Laboratory data

composition	density (measured) [g/cm³]
Sn (white tin (beta), tetragonal)	7.3
Ca2Mn7(OH)2Si10O28(H2O)5 (inesite, triclinic, specific gravity of mineral)	3
CaF2 (specific gravity 60/60 F, 289 K)	3.2
Ba4Ge3Se9Br2 (hexagonal, calculated from X-ray cell)	4.8
Pd (rounded to integer)	12
Ti3GeC2 (312 MAX phase)	5.6
Ca(BH4)2	1.1
SiO2 (α-cristobalite, 298 K)	2.3
SiO2 (amorphous, fused silica, at 273 or 293 K)	2.2
K3As	2.1
Na2Ga2GeSSe5 (orthorhombic, from X-ray cell)	3.9
K2Na4Y2Si16O38(H2O)10 (P21/c, monteregianite-(Y), measured specific gravity)	2.4